Reported measurements

## AgInS2 (I-42d, chalcopyrite, 298 K)
Measured results
unit cell: a = 5.82 Å, c = 11.17 Å

## K2PbCu(NO2)6 (β, pseudotetragonal Fmmm cell, incommensurate structure, 275 K)
Measured results
unit cell: a = 10.75 Å, c = 10.5 Å

## (Mg0.53Ni0.47)2(Ge0.47Si0.53)O4 (Fd-3m, spinel, synthesised at high pressure)
Measured results
unit cell: a = 8.162 Å

## KCN (Fm-3m, NaCl type (B1))
Measured results
unit cell: a = 6.53 Å

## NaMo2P3O13 (ζ)
Measured results
unit cell: a = 6.368 Å, b = 22.255 Å, c = 8.617 Å

## N2H6TcF6 (cubic)
Measured results
unit cell: a = 10.48 Å

## NaNd(SO4)2(H2O) (powder, hexagonal)
Measured results
unit cell: a = 6.94 Å

## CoPSe (pararammelsbergite type, 298 K)
Measured results
unit cell: b = 5.659 Å